Q: What unit cell has been measured for SiO2 (polycrystal, quartz, natural mineral in ore)?
A: a = 4.897 Å.

Task: give the experimental result for Ca5.1Al9.3Fe19.6O48 (SFCA-II, triclinic).
Answer: unit cell a = 10.338 Å, b = 10.482 Å, c = 17.939 Å

Q: What unit cell has been measured for Fe2O3 (maghemite (γ), cubic spinel cell edge, tetragonal vacancy superlattice ignored)?
A: a = 8.34 Å.

Q: What unit cell has been measured for EuGe2 (hexagonal)?
A: a = 4.102 Å, c = 4.995 Å.

Q: What unit cell has been measured for Mg2Ga (C22)?
A: a = 7.87 Å, c = 6.95 Å.

Q: What unit cell has been measured for KNO3 (aragonite)?
A: a = 5.431 Å, b = 9.188 Å, c = 6.463 Å.

Q: What unit cell has been measured for Al2Be3Si6O18 (P6/mcc, beryl)?
A: c = 9.195 Å.

Q: What unit cell has been measured for YbFe4P12 (Im-3, filled skutterudite)?
A: a = 7.787 Å.

Q: What unit cell has been measured for FeSb (P63/mmc, NiAs type)?
A: a = 4.1 Å, c = 5.1 Å.

Task: give the experimental result for Mn4Sm6Si6O24(OH)2 (apatite, hydrothermally synthesized).
Answer: unit cell a = 9.43 Å, c = 6.82 Å

Q: What unit cell has been measured for CsNpF6 (rhombohedral)?
A: a = 8.017 Å, c = 8.386 Å.

Task: give the experimental result for Cr2Sn3Se7 (monoclinic).
Answer: unit cell a = 12.765 Å, b = 3.835 Å, c = 11.785 Å